Values from experiment

Researchers measured Sb (R-3m, α-As type) and found that its elastic constant C14 is 21.8 GPa.
Researchers measured SiO2 (α-quartz, sign depends on axis convention, 298 K) and found that its elastic constant C14 is 18.25 GPa.
When SiO2 (P3121, α-quartz, constant electric field, 298 K) is measured, the elastic constant C14 is 18.25 GPa.
When Al2O3 (trigonal) is measured, the elastic constant C14 is 22 GPa.
Researchers measured NaAlSi3O8 (low albite, x2 parallel to b, x1 perpendicular to b and c) and found that its elastic constant C14 is 5.1 GPa.
Researchers measured CaCO3 (calcite, 298 K) and found that its elastic constant C14 is -20.3 GPa.
Researchers measured CaMg(CO3)2 (R-3, dolomite) and found that its elastic constant C14 is -19.5 GPa.
Researchers measured NaNO3 (nitratine, 298 K) and found that its elastic constant C14 is 7.5 GPa.
When LiTaO3 (constant electric field, 298 K) is measured, the elastic constant C14 is -12 GPa.
When B (R-3m, β-B) is measured, the elastic constant C14 is 15.1 GPa.
When V2O3 (high-temperature metallic phase, 273 K) is measured, the elastic constant C14 is 17 GPa.
Researchers measured SiO2 (α-quartz, 298 K) and found that its elastic constant C14 is -17.8 GPa.
Researchers measured La3Ga5SiO14 (P321, langasite) and found that its elastic constant C14 is -14.12 GPa.
Researchers measured SiO2 (alpha quartz) and found that its elastic constant C14 is -17.91 GPa.
Researchers measured Bi2Te3 (R-3m, 300 K) and found that its elastic constant C14 is 13.25 GPa.
When AlPO4 (berlinite) is measured, the elastic constant C14 is -13 GPa.
When Bi (trigonal, 298 K) is measured, the elastic constant C14 is 7.3 GPa.
Researchers measured NaNO3 (trigonal, 298 K) and found that its elastic constant C14 is 8.2 GPa.
When SiO2 (α-quartz) is measured, the elastic constant C14 is 17.8 GPa.
When LiNbO3 (trigonal, 298 K) is measured, the elastic constant C14 is 8.3 GPa.
Researchers measured GaPO4 (alpha-quartz type, IEEE 176-1987 sign convention, 298 K) and found that its elastic constant C14 is 3.91 GPa.
Researchers measured Fe2O3 (hematite, natural crystal, slightly imperfect) and found that its elastic constant C14 is -12.7 GPa.
When CaCO3 (R-3c, calcite) is measured, the elastic constant C14 is -20 GPa.
Researchers measured SiO2 (α, 298 K) and found that its elastic constant C14 is -18.02 GPa.
Researchers measured SiO2 (α-quartz, constant electric field, adiabatic, 300 K) and found that its elastic constant C14 is -18.02 GPa.
Researchers measured SiO2 (α-quartz, 298 K) and found that its elastic constant C14 is -18.04 GPa.
Researchers measured LiNbO3 (trigonal, constant electric field) and found that its elastic constant C14 is 9 GPa.
Researchers measured HgS (α (cinnabar), constant electric field) and found that its elastic constant C14 is 11.3 GPa.
When SiO2 (quartz, right-handed quartz) is measured, the elastic constant C14 is -17.91 GPa.